{"formula": "Na2Al2Si3O10(H2O)2 (Fdd2, natrolite, approximate)", "source": "lab-measured", "birefringence": 0.012}
{"formula": "Na4Sn5O2S10(H2O)20", "source": "lab-measured", "birefringence": 0.019}
{"formula": "Tl2Cu(SeO4)2(H2O)6 (at 589 nm, monoclinic Tutton's salt)", "source": "lab-measured", "birefringence": 0.0324}
{"formula": "MnCO3 (R-3c, at 589 nm, rhodochrosite)", "source": "lab-measured", "birefringence": 0.218}
{"formula": "K2Ni(SeO4)2(H2O)6 (at 589 nm, monoclinic Tutton's salt)", "source": "lab-measured", "birefringence": 0.0246}
{"formula": "Mg3Si4O10(OH)2 (at 589 nm, talc)", "source": "lab-measured", "birefringence": 0.05}
{"formula": "BeAlSiO4(OH) (at 589 nm, euclase)", "source": "lab-measured", "birefringence": 0.022}
{"formula": "RbBe2BO3F2 (at 200 nm)", "source": "lab-measured", "birefringence": 0.08}
{"formula": "NaCaAlF6(H2O) (at 589 nm, thomsenolite)", "source": "lab-measured", "birefringence": 0.008}
{"formula": "CaSO4 (at 589 nm, anhydrite)", "source": "lab-measured", "birefringence": 0.045}
{"formula": "CaCO3 (R-3c, calcite, Iceland spar)", "source": "lab-measured", "birefringence": 0.172}
{"formula": "SiO2 (α-quartz (low temperature))", "source": "lab-measured", "birefringence": 0.009}
{"formula": "Na2SO4(H2O)10 (at 589 nm, mirabilite)", "source": "lab-measured", "birefringence": 0.004}
{"formula": "CdS (at 650 nm)", "source": "lab-measured", "birefringence": 0.018}
{"formula": "BaTiSi3O9 (at 589 nm, benitoite)", "source": "lab-measured", "birefringence": 0.047}
{"formula": "SrCO3 (Pnma, at 589 nm, strontianite, gamma minus alpha)", "source": "lab-measured", "birefringence": 0.148}
{"formula": "Be3Al2Si6O18 (at 589 nm, beryl, synthetic emerald, approximate value)", "source": "lab-measured", "birefringence": 0.003}
{"formula": "Al2SiO5 (at 589 nm, sillimanite, gamma minus alpha)", "source": "lab-measured", "birefringence": 0.02}
{"formula": "H2O (at 589 nm, ice, hexagonal)", "source": "lab-measured", "birefringence": 0.0014}
{"formula": "ZnCO3 (at 589 nm, smithsonite)", "source": "lab-measured", "birefringence": 0.23}
{"formula": "SiC (moissanite, synthetic)", "source": "lab-measured", "birefringence": 0.043}
{"formula": "BaTiSi3O9 (at 589 nm, benitoite)", "source": "lab-measured", "birefringence": 0.04}
{"formula": "MnSiO3 (rhodonite, natural gem mineral)", "source": "lab-measured", "birefringence": 0.014}
{"formula": "Na2Al2Si3O10(H2O)2 (at 589 nm, natrolite)", "source": "lab-measured", "birefringence": 0.013}
{"formula": "Y0.57La0.72Sc2.71(BO3)4", "source": "lab-measured", "birefringence": 0.085}
{"formula": "Al2O3 (corundum (ruby), Cr-doped gem)", "source": "lab-measured", "birefringence": 0.008}
{"formula": "CaCO3 (R-3c, at 200 nm, calcite)", "source": "lab-measured", "birefringence": 0.326}
{"formula": "Na2Al2Si3O10(H2O)2 (at 589 nm, natrolite, gamma minus alpha)", "source": "lab-measured", "birefringence": 0.012}
{"formula": "CdSe (at 10600 nm)", "source": "lab-measured", "birefringence": 0.018}
{"formula": "CaCO3 (R-3c, calcite, green light, optically negative)", "source": "lab-measured", "birefringence": 0.17}
{"formula": "MoS2", "source": "lab-measured", "birefringence": 2.3}
{"formula": "Mg3Si2O5(OH)4 (at 589 nm, antigorite)", "source": "lab-measured", "birefringence": 0.007}